Experimental results

formula	unit cell (experimental)
Na6.96Ag1.04Ge4Se10 (monoclinic)	a = 8.1 Å, b = 20.13 Å, c = 13.92 Å
NdFeO3 (orthorhombic Pbnm)	a = 5.46 Å, b = 5.58 Å, c = 7.76 Å
EuBa2Cu3O7.10 (orthorhombic, as grown under 1 atm O2)	a = 3.84 Å, b = 3.9 Å, c = 11.7 Å
MnO (Fm-3m, rocksalt)	a = 4.4 Å
BaFe12O19 (hexagonal)	a = 5.89 Å, c = 23.21 Å
Ca14MgSb11 (powder)	a = 16.73 Å, c = 22.54 Å
AlO(OH) (boehmite)	a = 2.87 Å, b = 12.23 Å, c = 3.7 Å
LaOBr	a = 4.16 Å, c = 7.39 Å
FeSb2O4 (P42/mbc, schafarzikite)	a = 8.59 Å, c = 5.92 Å
CrPdO2 (powder, delafossite)	a = 2.92 Å, c = 18.09 Å
Pb2Te3O8 (orthorhombic, axis setting with a = 1883, b = 714 pm)	c = 19.37 Å
Nb2O5 (γ, orthorhombic)	a = 6.19 Å, b = 3.65 Å, c = 3.94 Å
Li2Fe2(MoO4)3 (powder)	a = 12.89 Å, b = 9.5 Å, c = 9.35 Å
Ti3O5 (anosovite type I (low-temperature form), monoclinic)	a = 9.75 Å, b = 3.8 Å, c = 9.44 Å
Na0.69Ca0.31Al1.31Si2.69O8 (plagioclase (andesine, low))	a = 8.17 Å, b = 12.85 Å, c = 7.13 Å
(Hg2)2(H2PO4)(PO4)	a = 9.6 Å, b = 12.67 Å, c = 7.98 Å
EuPdP (P63/mmc, Ni2In type)	a = 4.15 Å, c = 8.11 Å
Mn2SnO4 (high-pressure orthorhombic, δ-Mn2GeO4 type)	a = 5.35 Å, b = 9.65 Å, c = 3.12 Å
Sr2SiO4 (α, orthorhombic)	a = 5.67 Å, b = 7.1 Å, c = 9.75 Å
Ba4Pr7(Si12N23O)(BN3)	a = 12.26 Å, c = 5.45 Å
KI (starting material)	a = 7.07 Å
C (R-3m, graphite, rhombohedral, hexagonal axes)	a = 2.46 Å, c = 10.04 Å
K2TiBr6 (Fm-3m, powder, K2PtCl6 type)	a = 10.41 Å
CaAl3(PO3OH)(SiO3OH)(OH)6 (R-3m, viséite)	a = 6.89 Å, c = 18.07 Å